[measured] YPO4(H2O)2 (weinschenkite): unit cell = b = 15.15 Å, c = 6.29 Å